Li3AlP2
Bandgap: 2.75 eV

BeAl2O4
Bandgap: 9.0 eV